Values from experiment

## Ge (1e+15 carriers per cm³, p-type, Cu-doped, 77 K)
Lab-measured results
thermal conductivity: 310 W/(m K)

## CaMoO4 (I41/a, 298 K)
Lab-measured results
thermal conductivity: 3.97 W/(m K)

## FeSi2 (Cmce, polycrystal, β, 98.0% dense, arc-melted and heat-treated, 300 K)
Lab-measured results
thermal conductivity: 7.16 W/(m K)

## Ta (800 K)
Lab-measured results
thermal conductivity: 59 W/(m K)